{"formula": "Cd0.19Hg0.81Te (film, 1.5e+16 carriers per cm³, n-type, as-grown by MBE at 110 C, twinned, Hall, 77 K)", "source": "lab-measured", "electron mobility [cm²/(V s)]": 500}
{"formula": "Ge (highest value obtained, drift, 300 K)", "source": "lab-measured", "electron mobility [cm²/(V s)]": 3900}